Measured properties

Na2MoO4 (Fd-3m, powder, α, for Mo-O) by measurement -> bond length 1.7716 Å
KNa2AuO2 (Pnnm, shorter of two distances, for Na-O) by measurement -> bond length 2.29 Å
CsBi4Te6 (average Bi-Te bond, for Bi-Te) by measurement -> bond length 3.18 Å
P (black, orthorhombic, for P-P, 295 K) by measurement -> bond length 2.224 Å
ZnSO4(H2O) (shortest metal-oxygen distance in octahedron, for Zn-O) by measurement -> bond length 2.05 Å
NiS (R3m, millerite, within Ni3 triangles, for Ni-Ni) by measurement -> bond length 2.53 Å
Cu0.70TiS2 (R-3m, AgCrSe2 type, shortest; partly occupied Cu site, for Cu-S) by measurement -> bond length 2.13 Å
MnCoSi0.98P0.02 (Pnma, TiNiSi type, shortest Mn-Mn distance, for Mn-Mn, 298 K) by measurement -> bond length 3.072 Å